Values from experiment

- BN (ceramic, hexagonal, hot-pressed, parallel to pressing direction): linear thermal expansion coefficient (experimental) 8.4 10⁻⁶/K
- BeO (ceramic, typical commercial ceramic, density 2.85 g/cm3, 298 to 673 K): linear thermal expansion coefficient (experimental) 7.2 10⁻⁶/K
- NdBa0.5Sr0.5Co1.8Cu0.2O5.42 (P4/mmm, ceramic, tetragonal double perovskite, mean, in air, 308 to 473 K): linear thermal expansion coefficient (experimental) 15 10⁻⁶/K
- V (nominal average value): linear thermal expansion coefficient (experimental) 8.3 10⁻⁶/K
- Mg (P63/mmc, hcp, along c, 293 to 373 K): linear thermal expansion coefficient (experimental) 26 10⁻⁶/K
- CrO2 (along c, 298 to 563 K): linear thermal expansion coefficient (experimental) -10 10⁻⁶/K
- Ni (772 K): linear thermal expansion coefficient (experimental) 17 10⁻⁶/K
- SiO2 (polycrystal, tridymite, mean over range, devitrified quartz glass with small alkali additions, 373 to 1473 K): linear thermal expansion coefficient (experimental) 9 10⁻⁶/K
- Hf: linear thermal expansion coefficient (experimental) 5.6 10⁻⁶/K
- SmBaCo2O5 (layered double perovskite, single-phase): linear thermal expansion coefficient (experimental) 20 10⁻⁶/K
- Zr (polycrystal, commercial, 1.9% Hf, annealed, 273 to 373 K): linear thermal expansion coefficient (experimental) 5.2 10⁻⁶/K
- MgHfW3O12 (Pnma, orthorhombic, average linear, 400 to 873 K): linear thermal expansion coefficient (experimental) -1.2 10⁻⁶/K
- CuCl (pressed sample, 300 K): linear thermal expansion coefficient (experimental) 12 10⁻⁶/K
- PbTiO3 (perovskite, mean linear coefficient, 173 to 873 K): linear thermal expansion coefficient (experimental) -5.4 10⁻⁶/K
- BaAl2Si2O8 (polycrystal, celsian, 293 to 373 K): linear thermal expansion coefficient (experimental) 2.7 10⁻⁶/K
- Hf (hcp, 273 to 1273 K): linear thermal expansion coefficient (experimental) 5.9 10⁻⁶/K